formula, source, linear thermal expansion coefficient [10⁻⁶/K]
"CdS (P63mc, wurtzite, along c)", experimental, 2.4
NaBrO3 (573 K), experimental, 51.3
Ag3Sn (298 to 333 K), experimental, 21
B4C (rhombohedral), experimental, 4.3
"Fe (bcc, 1073 K)", experimental, 14.6
"Cu0.944Sn0.056 (well-annealed, 10 wt% Sn, provisional values, 400 K)", experimental, 18.8
Th (273 to 373 K), experimental, 11.7
"Gd0.6Ca0.4Mn0.9Ni0.1O3 (ceramic, apparent average in air, oxygen-nonstoichiometric, 900 to 1370 K)", experimental, 12.1
"SrHfO3 (mean coefficient, undoped)", experimental, 11.3
EuB6 (293 to 1073 K), experimental, 6.9
"Cd (P63/mmc, hcp, 100 K)", experimental, 26.7
"BPO4 (I-4, powder, low-cristobalite type, along c, 298 to 1173 K)", experimental, 2.1
"ZnS (cubic crystal, 263 K)", experimental, 6.14
W (100 K), experimental, 2.3
"Co (averaged over directions, 100 K)", experimental, 6.9
"SiC (whisker, >98% SiC, typical value)", experimental, 4.8
Gd2Zr2O7 (high temperature), experimental, 11.5
Fe3O4, experimental, 16.6
KCl, experimental, 40
Ta2C (approximate value), experimental, 7.8
"MoSi2 (I4/mmm, C11b)", experimental, 8.84
"SiC (approximate, 1273 K)", experimental, 5
"Mg2Al4Si5O18 (ceramic, cordierite, substrate ceramic, 298 to 573 K)", experimental, 2
Zn (293 K), experimental, 28.4
"BeO (ceramic, 99.5% purity, 298 to 673 K)", experimental, 9
"LaMgAl11O19 (Nd-doped, 10%, in the basal plane)", experimental, 14
Tl (200 K), experimental, 28
La2Mo2O9 (α (monoclinic)), experimental, 14.7
"SiC (discontinuous crystalline fibre, 0.2 um diameter)", experimental, 4.3
"AlN (ceramic, commercial sintered ceramic)", experimental, 4.6
MgF2 (polycrystal), experimental, 10
"Al2O3 (ceramic, transparent lamp-tube alumina)", experimental, 8